Measured properties

BaTiO3 | experimental | Vickers hardness 580 kgf/mm²
ZrC (Fm-3m, B1) | experimental | Vickers hardness 2000 kgf/mm²
Ni | experimental | Vickers hardness 100 kgf/mm²
Mo0.988Pt0.012 (186 K) | experimental | Vickers hardness 412 kgf/mm²
As2S3 (orpiment, natural mineral, mean) | experimental | Vickers hardness 38 kgf/mm²
SiO2 (amorphous, fused silica) | experimental | Vickers hardness 710 kgf/mm²
La (as cast) | experimental | Vickers hardness 51 kgf/mm²
MgO (ceramic, sintered) | experimental | Vickers hardness 745 kgf/mm²